Values from experiment

PbZn0.2933Nb0.5867Ti0.12O3 (tetragonal perovskite, single-domain, 298 K) by measurement -> piezoelectric coefficient d15 653 pC/N
BaTiO3 (tetragonal (4mm)) by measurement -> piezoelectric coefficient d15 392 pC/N
(Pb0.94Sr0.06)(Ti0.47Zr0.53)O3 (ceramic, perovskite, poled ceramic, 298 K) by measurement -> piezoelectric coefficient d15 496 pC/N